{"formula": "Mn13SbSi2O24 (at 589 nm, langbanite, along c)", "source": "experimental", "refractive index": 2.31}
{"formula": "SiO2 (amorphous, at 794.8 nm, fused quartz, relative to air, 288 K)", "source": "experimental", "refractive index": 1.4534}
{"formula": "KBF4 (at 589 nm, greatest principal value, 298 K)", "source": "experimental", "refractive index": 1.3247}
{"formula": "NiCl2(H2O)2 (at 589 nm, middle principal value, 293 K)", "source": "experimental", "refractive index": 1.723}
{"formula": "AsS (at 589 nm, realgar, greatest principal value)", "source": "experimental", "refractive index": 2.7}
{"formula": "HCaZn2(AsO4)2(OH) (at 589 nm, prosperite, monoclinic)", "source": "experimental", "refractive index": 1.748}
{"formula": "BiF3 (at 589 nm)", "source": "experimental", "refractive index": 1.86}
{"formula": "Ba(OH)2(H2O)8 (monoclinic, anisotropic crystal)", "source": "experimental", "refractive index": 1.5017}
{"formula": "AlCl3(H2O)6 (R-3c, at 589 nm, trigonal, in the basal plane)", "source": "experimental", "refractive index": 1.56}
{"formula": "Na2B4O7(H2O)5", "source": "experimental", "refractive index": 1.46}
{"formula": "SrCr2O7(H2O)3 (at 589 nm, greatest principal value, 298 K)", "source": "experimental", "refractive index": 1.812}
{"formula": "Tl2Cu(SeO4)2(H2O)6 (at 589 nm, greatest principal value)", "source": "experimental", "refractive index": 1.672}
{"formula": "Fe5(PO4)4(OH)2(H2O)2 (P2/c, at 589 nm, giniite, greatest principal value)", "source": "experimental", "refractive index": 1.812}
{"formula": "NaCaAlSi2O7 (at 589 nm, tetragonal, in the basal plane)", "source": "experimental", "refractive index": 1.58}
{"formula": "Be2SiO4 (at 589 nm, phenakite, greatest principal value)", "source": "experimental", "refractive index": 1.68}
{"formula": "CuSO4 (at 589 nm, hydrocyanite, single value)", "source": "experimental", "refractive index": 1.733}
{"formula": "NaNO3 (at 589 nm, along c)", "source": "experimental", "refractive index": 1.34}
{"formula": "CsFe(SO4)2(H2O)12 (at 431 nm, alum, relative to air, 293 to 297 K)", "source": "experimental", "refractive index": 1.4984}
{"formula": "NiO (below the gap)", "source": "experimental", "refractive index": 2.33}
{"formula": "Al2O3 (R-3c, corundum, average over directions, visible)", "source": "experimental", "refractive index": 1.76}
{"formula": "Al4C3 (at 589 nm, single value)", "source": "experimental", "refractive index": 2.7}
{"formula": "ScPO4(H2O)2 (P212121, at 589 nm, kolbeckite, greatest principal value)", "source": "experimental", "refractive index": 1.601}
{"formula": "K8CaSi10O25 (at 589 nm, in the basal plane)", "source": "experimental", "refractive index": 1.548}
{"formula": "Ge (at 97560 nm)", "source": "experimental", "refractive index": 4.0064}
{"formula": "KB5O8(H2O)4 (at 650 nm, along a, 298 K)", "source": "experimental", "refractive index": 1.4839}
{"formula": "H2O (ice, mean visible light, rounded)", "source": "experimental", "refractive index": 1.31}
{"formula": "Na3AlF6 (at 589 nm, cryolite, α, greatest principal value)", "source": "experimental", "refractive index": 1.3396}
{"formula": "SbI3 (at 589 nm, along c, 298 K)", "source": "experimental", "refractive index": 2.36}
{"formula": "Mg1.8Fe0.2SiO4 (Pnma, at 589 nm, olivine, natural gem crystal, greatest principal value)", "source": "experimental", "refractive index": 1.686}
{"formula": "NaBr (at 300 nm)", "source": "experimental", "refractive index": 1.748}
{"formula": "LiKPt(CN)4(H2O)3 (at 589 nm, least principal value)", "source": "experimental", "refractive index": 1.6183}
{"formula": "PbWO4 (P21/c, at 589 nm, raspite)", "source": "experimental", "refractive index": 2.27}